Laboratory data

Measurements on CaCO3 (Pnma, aragonite) yield a Vickers hardness of 280 kgf/mm². Measurements on Pt (polycrystal, annealed, 298 K) yield a Vickers hardness of 40 kgf/mm². Measurements on Pb22Sb26S61 (launayite, natural As-bearing sample) yield a Vickers hardness of 179 kgf/mm². Measurements on Al (polycrystal, annealed) yield a Vickers hardness of 19 kgf/mm². By experiment, one obtains for RbCl (load-corrected true hardness) a Vickers hardness of 9.3 kgf/mm². Measurements on CuInS2 (I-42d, tetragonal) yield a Vickers hardness of 287 kgf/mm². Measurements on Al2O3 yield a Vickers hardness of 2800 kgf/mm². By experiment, one obtains for Si (Fd-3m, diamond, microhardness) a Vickers hardness of 1320 kgf/mm². By experiment, one obtains for HfC (film, 50 g load, C/Hf ratio 0.9-1.0) a Vickers hardness of 1730 kgf/mm². By experiment, one obtains for Fe75Si10B15 (amorphous, melt-spun wire) a Vickers hardness of 1020 kgf/mm². Measurements on Pt0.9410Cu0.0590 (polycrystal, solution treated and water quenched) yield a Vickers hardness of 86 kgf/mm². Measurements on SiC (ceramic, typical engineering ceramic, HV0.5) yield a Vickers hardness of 2500 kgf/mm².